Task: give the experimental result for In0.53Ga0.47As (low temperature, about 0 K, with InP, InP's edge is higher).
Answer: size of the conduction band offset 0.25 eV

Task: give the experimental result for InP (with Ga0.47In0.53As, InP's edge is higher).
Answer: size of the conduction band offset 0.25 eV

Task: give the experimental result for GaN ((0001) face, with AlN).
Answer: size of the conduction band offset 2 eV

Q: What size of the conduction band offset has been measured for CuBr (with Ge)?
A: 1.6 eV.

Q: What size of the conduction band offset has been measured for GaP ((110) face, amorphous or crystalline Si on GaP(110), with Si)?
A: 0.33 eV.

Q: What size of the conduction band offset has been measured for AlN (with GaN, AlN's edge is higher)?
A: 1.8 eV.

Task: give the experimental result for Ga0.51In0.49P (with GaAs, Ga0.51In0.49P's edge is higher, 300 K).
Answer: size of the conduction band offset 0.22 eV

Q: What size of the conduction band offset has been measured for GaSb ((110) face, amorphous Ge on GaSb(110), staggered gaps, with Ge, Ge's edge is higher)?
A: 0.2 eV.

Task: give the experimental result for Si (approximate; crystalline Si (100) with amorphous nitride film; Si gap taken as 1.1 eV, with Si0.7N0.3, Si0.7N0.3's edge is higher).
Answer: size of the conduction band offset 0.1 eV

Q: What size of the conduction band offset has been measured for CdTe ((110) face, crystalline CdTe on cleaved GaAs(110), with GaAs, GaAs's edge is higher)?
A: 0.13 eV.

Task: give the experimental result for Si (thermally grown amorphous oxide, with SiO2, SiO2's edge is higher).
Answer: size of the conduction band offset 3.2 eV

Task: give the experimental result for Al2O3 (film, ALD film, with GaN, Al2O3's edge is higher).
Answer: size of the conduction band offset 2 eV

Task: give the experimental result for Si (approximate, thermally grown amorphous oxide, with SiO2, SiO2's edge is higher).
Answer: size of the conduction band offset 3.1 eV

Q: What size of the conduction band offset has been measured for Si (thermally thin gate oxide, tunnelling barrier height, with SiO2, SiO2's edge is higher)?
A: 3.1 eV.

Q: What size of the conduction band offset has been measured for La2O3 (film, assuming effective mass 0.25; thin interfacial SiO2 layer, with Si, La2O3's edge is higher)?
A: 2.1 eV.

Q: What size of the conduction band offset has been measured for ZrO2 (with Si, ZrO2's edge is higher)?
A: 1.4 eV.